{"formula": "(CdSO4)3(H2O)8 (monoclinic)", "source": "experimental", "formation enthalpy [kJ/mol]": -5188}
{"formula": "UO4(H2O)4 (298.15 K)", "source": "experimental", "formation enthalpy [kJ/mol]": -2394.8}
{"formula": "Mg2Sn (Fm-3m, fluorite structure, relative to gray tin)", "source": "experimental", "formation enthalpy [kJ/mol]": -74}
{"formula": "BeCl2(H2O)4", "source": "experimental", "formation enthalpy [kJ/mol]": -1848}
{"formula": "U3O8 (orthorhombic)", "source": "experimental", "formation enthalpy [kJ/mol]": -3537.8}
{"formula": "TiO2 (P42/mnm, rutile, 298.15 K)", "source": "experimental", "formation enthalpy [kJ/mol]": -944.75}
{"formula": "TiH2 (298 K)", "source": "experimental", "formation enthalpy [kJ/mol]": -144.35}
{"formula": "Mg7Si2O8(OH)6 (phase A, synthetic sample, 298 K)", "source": "experimental", "formation enthalpy [kJ/mol]": -7114.6}
{"formula": "ScCl3 (298 K)", "source": "experimental", "formation enthalpy [kJ/mol]": -925.1}
{"formula": "Ca2Si3O8(H2O)2.5 (gyrolite, 298 K)", "source": "experimental", "formation enthalpy [kJ/mol]": -4914.4}
{"formula": "YCl3", "source": "experimental", "formation enthalpy [kJ/mol]": -996}
{"formula": "AlCl3 (298 K)", "source": "experimental", "formation enthalpy [kJ/mol]": -694}
{"formula": "BaI2(H2O)2 (C2/c, 298 K)", "source": "experimental", "formation enthalpy [kJ/mol]": -1218}
{"formula": "LaC2 (298 K)", "source": "experimental", "formation enthalpy [kJ/mol]": -89}
{"formula": "SiO2 (P42/mnm, stishovite, 298 K)", "source": "experimental", "formation enthalpy [kJ/mol]": -874.4}
{"formula": "NaBH4 (298 K)", "source": "experimental", "formation enthalpy [kJ/mol]": -183}